Experimental results

Experiments find that EuF2 (cubic) has a unit cell of a = 5.84 Å.

Experiment gives LuFe4B (P6/mmm, CeCo4B type, 298 K) a unit cell of a = 5.04 Å.

Experiments find that Ce5B2C6 (P4, tetragonal) has a unit cell of a = 8.42 Å, c = 12.08 Å.

Experiment gives PtSe2 (P-3m1, CdI2 type (C6)) a unit cell of a = 3.72 Å, c = 5.06 Å.

Experiments find that Cr5S6 (hexagonal) has a unit cell of a = 5.98 Å, c = 11.51 Å.

Experiment gives Cs2(UO2)2(V2O8) a unit cell of a = 10.51 Å, b = 8.45 Å, c = 7.32 Å.

Experiments find that CeP5O14 (type I) has a unit cell of a = 13.11 Å, b = 9.06 Å, c = 8.79 Å.

Experiment gives AgCuSe (high-temperature cubic (fcc chalcogen lattice), superionic phase, above 473 K) a unit cell of a = 6.08 Å.

Experiment gives Li13Si4 a unit cell of a = 7.99 Å, b = 15.21 Å, c = 4.43 Å.

Experiment gives SrPt5 (P6/mmm, Cu5Ca type) a unit cell of a = 5.4 Å, c = 4.36 Å.

Experiment gives BaNiYb2O5 a unit cell of a = 6.95 Å, b = 12.15 Å, c = 5.64 Å.

Experiments find that AlSr2Ca3Cu4O11 (tetragonal) has a unit cell of a = 3.84 Å, c = 17.72 Å.

Experiments find that Sr(Ni0.5U0.5)O3 (Fm-3m, (NH4)3FeF6 type) has a unit cell of a = 8.15 Å.

Experiment gives NaAlSi3O8 (albite) a unit cell of a = 8.14 Å, b = 12.79 Å, c = 7.16 Å.

Experiments find that Pb(Ni0.3333Sb0.6667)0.02(Zr0.53Ti0.47)0.98O3 (powder, tetragonal perovskite, calcined powder, coexisting rhombohedral phase) has a unit cell of a = 4.04 Å, c = 4.12 Å.

Experiments find that Bi0.9Pb0.1Fe0.9Zr0.1O3 (R3c, polycrystal, perovskite, 298 K) has a unit cell of a = 5.59 Å, c = 13.9 Å.